Laboratory data

composition	cohesive energy (measured) [kJ/mol]
Mn (atomisation enthalpy at 298.15 K, 298.15 K)	281
K (standard atomisation enthalpy)	89
Hf (enthalpy of atomisation)	619.2
Pt (sublimation enthalpy at 298.15 K, 298 K)	565
K (bcc, atomization enthalpy at 298 K, 298 K)	89.5
Y (enthalpy of atomisation at 298 K, 298.15 K)	421.3
Nd (enthalpy of atomisation at 298 K, 298 K)	326.9
Se (standard atomisation enthalpy at 298 K, 298 K)	227
Y (enthalpy of atomization at 298 K, 298 K)	423
HfC	1510
FeS2 (standard enthalpy of atomisation at 298 K, 298 K)	1152.1
Au (enthalpy of atomisation at 298 K, 298.15 K)	366.1